Laboratory data

[experimental] SnO2 (film, 2.5% Mg-doped, spin-coated, transmission Tauc plot): optical gap = 3.76 eV
[experimental] MgO (295 K): optical gap = 7.77 eV
[experimental] C3N5 (graphitic (g-C3N5), 2D material, (Ahν)^1/2 plot, UV-Vis DRS Tauc plot): optical gap = 2.02 eV
[experimental] TiO2 (I41/amd, film, anatase, sputtered): optical gap = 3.2 eV